Experiment gives MgO (adiabatic, isotropic average from single-crystal moduli, 200 K) a bulk modulus of 164.6 GPa. Experiment gives Li (293 K) a bulk modulus of 11.1 GPa. Experiments find that W (Im-3m, bcc, 298 K) has a bulk modulus of 310 GPa. Experiment gives MgF2 (P42/mnm, rutile, adiabatic, Hill average from single-crystal constants, 293 K) a bulk modulus of 101.5 GPa. Experiments find that CsBr (from single-crystal elastic constants, 286 K) has a bulk modulus of 15.8 GPa. Experiment gives SmS (Fm-3m, cubic) a bulk modulus of 47.6 GPa. Experiments find that Nd (hexagonal) has a bulk modulus of 32.67 GPa. Experiments find that AgI (F-43m, cubic ZnS type, mean cation polyhedral modulus, equals crystal's by symmetry) has a bulk modulus of 24.3 GPa. Experiments find that MgO(Al2O3)3.5 (spinel, adiabatic, 298 K) has a bulk modulus of 206.3 GPa. Experiment gives KBr (Fm-3m, rocksalt, 293 K) a bulk modulus of 14.8 GPa. Experiments find that PbTe (cubic, from single-crystal elastic constants) has a bulk modulus of 41.3 GPa. Experiment gives Mg (298 K) a bulk modulus of 32 GPa. Experiment gives CaMoO4 a bulk modulus of 80 GPa. Experiments find that Os (hexagonal, helium pressure medium) has a bulk modulus of 395 GPa. Experiment gives YBa2Cu4O8 (124, 301 K) a bulk modulus of 112 GPa. Experiments find that Ca5(PO4)3F (fluorapatite, isotropic polycrystalline average) has a bulk modulus of 86.5 GPa.